Researchers measured Er (P63/mmc, hcp, elastic) and found that its Debye temperature is 186 K.